Experimental results

formula & method & bond length [Å] \\
\hline
NiSn (P63/mmc, NiAs type, for Ni-Ni) & experiment & 2.58 \\
PuNi4 (C2/m, PuNi4 type, mC30, shortest Pu(1)-Ni(1) distance, for Pu-Ni) & experiment & 2.815 \\